Measured properties

| composition | heat of fusion [kJ/mol], measured |
|---|---|
| BeCl2 (beta, orthorhombic) | 8.66 |
| Ca2P2O7 | 100.8 |
| Pb | 4.87 |
| CaCl2 | 28.55 |
| Pb | 5.121 |
| Be | 8 |
| HgCl2 | 19.04 |
| K (bcc) | 2.3 |
| Fe | 15 |
| KBr (Fm-3m, B1) | 24.8 |
| NaOH | 5.82 |
| H2O (ice) | 5.994 |
| KBr | 25.3 |
| K2Si2O5 (gamma) | 35.2 |
| Te | 17.5 |
| SnI4 | 18.75 |
| Bi (trigonal) | 10.89 |
| PdCl2 | 18.4 |
| MgI2 (hexagonal) | 29 |
| B2O3 | 22.2 |
| Br2 (solid) | 10.573 |
| Pb (Fm-3m, fcc) | 4.8 |
| Cd (P63/mmc, hcp) | 6.38 |
| CrO2F2 | 23.4 |